Values from experiment

NiO (film, 2p3/2, passive film on Ni, fitted component, for Ni) by measurement -> core-level binding energy 854.4 eV
Zn4Si2O7(OH)2(H2O) (hemimorphite, 2p, for Si) by measurement -> core-level binding energy 101.96 eV